Experimental results

## W ((110) face, initial adsorption energy, for Rb)
Measured results
heat of adsorption: 2.61 eV

## W ((110) face, binding energy of single W adatom, for W, 20 K)
Measured results
heat of adsorption: 5.3 eV

## NiO ((100) face, film on Ni(100) and NiO(100), for NO)
Measured results
heat of adsorption: 0.52 eV

## W (strong chemisorption, low coverage, for Sr)
Measured results
heat of adsorption: 3.7 eV

## W (binding energy per H atom, relative to free atom, for H)
Measured results
heat of adsorption: 3 eV

## NaF ((001) face, single adatom, deduced with nucleation model, for Au)
Measured results
heat of adsorption: 0.63 eV

## Ni (binding energy relative to free O atom, for O)
Measured results
heat of adsorption: 4.9 eV

## Cu ((100) face, for CO)
Measured results
heat of adsorption: 0.63 eV